Experimental results

[measured] Mo (Im-3m, bcc, 293 K): heat capacity = 24.1 J/(mol K)
[measured] Pb (on cooling, 323 K): heat capacity = 26.2 J/(mol K)
[measured] In2Se3 (α, mean of several calorimetric measurements, 298.15 K): heat capacity = 124.1 J/(mol K)
[measured] Be (P63/mmc, hcp, 293 K): heat capacity = 17 J/(mol K)
[measured] MgO (periclase, 273 K): heat capacity = 35 J/(mol K)
[measured] C (hexagonal, 293 K): heat capacity = 8.29 J/(mol K)
[measured] Pr (298 K): heat capacity = 27.2 J/(mol K)
[measured] SbI3: heat capacity = 97.5 J/(mol K)
[measured] Sb (mean over range, 273 to 306 K): heat capacity = 25.2 J/(mol K)
[measured] Zn (hot-rolled, 298 K): heat capacity = 25.5 J/(mol K)
[measured] Tm (P63/mmc, hcp, 298 K): heat capacity = 27.03 J/(mol K)
[measured] P (red): heat capacity = 20.8 J/(mol K)
[measured] NbC0.83 (Fm-3m, B1, disordered carbon vacancies, 300 K): heat capacity = 33.89 J/(mol K)
[measured] Si (crystallized): heat capacity = 20.76 J/(mol K)
[measured] TaN (298.15 K): heat capacity = 42.7 J/(mol K)
[measured] AgNO3 (298 K): heat capacity = 93.2 J/(mol K)
[measured] Y2(SO4)3 (298 K): heat capacity = 255.2 J/(mol K)
[measured] Zn (293 K): heat capacity = 24.1 J/(mol K)
[measured] Sm (R-3m, trigonal): heat capacity = 29.53 J/(mol K)
[measured] B2O3 (crystallised powder, 99.7% pure, 295.1 K): heat capacity = 61.6 J/(mol K)
[measured] TiBr2 (powder, 298 K): heat capacity = 78.72 J/(mol K)
[measured] SiO2 (quartz, 298 K): heat capacity = 44.48 J/(mol K)
[measured] In (300 K): heat capacity = 26.9 J/(mol K)
[measured] Al2Si2O5(OH)4 (kaolin): heat capacity = 233 J/(mol K)
[measured] Co3O4 (298.15 K): heat capacity = 123.4 J/(mol K)
[measured] SrTiO3 (300 K): heat capacity = 99.1 J/(mol K)
[measured] MgSO4 (298 K): heat capacity = 96.27 J/(mol K)
[measured] KAl3Si3O10(OH)2 (muscovite, 293 to 373 K): heat capacity = 346 J/(mol K)
[measured] BN (273 K): heat capacity = 17.9 J/(mol K)
[measured] Ca2MgSi2O7 (akermanite, 298 K): heat capacity = 205.3 J/(mol K)
[measured] Nd (mean over 0-100 C, 273 to 373 K): heat capacity = 27.4 J/(mol K)
[measured] Cd (mean over range, 273 to 373 K): heat capacity = 26.21 J/(mol K)